According to lab measurements, TaON (film, N 1s, main peak, Ta-N bond, for N) has a core-level binding energy of 396.2 eV.